Cadmium pyrotantalate is a wide-gap material. Its energy gap is around 3.35 eV.

How wide is the energy gap in K₆Sb₁₂O₁₈(SbS₃)₂? It's around 2.25 eV.

Take the energy gap of Ba₅Ta₄O₁₅ to be 3.9 eV.

How wide is the energy gap in lanthana? It's about 6.0 eV.